Experimental results

formula, source, unit cell
"HfN (film, reactively evaporated on stainless steel at 550 C, 0.13 Pa)", experimental, a = 4.534 Å
"Fe3S4 (hR7, hexagonal axes)", experimental, "a = 3.47 Å, c = 34.5 Å"
"GdSi2 (I41/amd, ThSi2 type, along a)", experimental, a = 4.1 Å
Y2La2Ge3S12, experimental, "a = 19.259 Å, c = 7.912 Å"
"Si44.5I9.5 (Pm-3n, type-I clathrate, synthesised at 5 GPa, 700 C)", experimental, a = 10.419 Å
Cs3Nd(CrO4)3, experimental, "a = 27.798 Å, b = 10.363 Å, c = 10.453 Å"
"K3NaFeCl6 (R-3c, rinneite)", experimental, "a = 12.024 Å, c = 13.852 Å"
"Y3Al5O12 (Ia-3d, ceramic, garnet, Nd-doped, transparent ceramic)", experimental, a = 12.002 Å
HoIr3B2 (ErIr3B2 type), experimental, "a = 5.42 Å, b = 9.393 Å, c = 3.107 Å"
Sr2La2CuTi3O12 (B-site layer-ordered quadruple perovskite), experimental, "a = 3.91 Å, c = 15.794 Å"
"K2Hg7 (K2Hg7 type, hexagonal)", experimental, "a = 6.718 Å, c = 6.413 Å"
Pt2U (Pt2U type), experimental, "a = 4.12 Å, b = 9.68 Å"
AlPO4 (orthorhombic (pseudotetragonal)), experimental, a = 7.09 Å
"IrSi3 (powder, hexagonal IrSi3 type)", experimental, "a = 4.354 Å, c = 6.628 Å"
"MnO2 (P42/mnm, pyrolusite, 298 K)", experimental, "a = 4.388 Å, c = 2.865 Å"
LiNH2 (tetragonal), experimental, "a = 5.016 Å, c = 10.22 Å"